PbF2 (at 1500 nm) | measured | refractive index 1.7
TiO2 (film, e-beam evaporated from TiO, 1.00 nm/s, substrate 300 C) | measured | refractive index 2.4
H3BO3 (P-1, at 589 nm, sassolite, greatest principal value) | measured | refractive index 1.5
CaSiO3 (at 589 nm, wollastonite (β), greatest principal value) | measured | refractive index 1.6
Ge (Fd-3m, at 1900 nm, diamond cubic, 300 K) | measured | refractive index 4.1
KAlSiO4 (P6322, at 589 nm, kaliophilite, along c) | measured | refractive index 1.5
Al2O3 (R-3c, at 694 nm, along c, 300 K) | measured | refractive index 1.8
CsBr (film, infrared) | measured | refractive index 1.7